Measured properties

| composition | ferroelectric Curie temperature [°C], lab-measured |
|---|---|
| BaTiO3 | 118 |
| K0.8Na0.2NbO3 (tetragonal-cubic transition, at 10 kHz, along [011]) | 454 |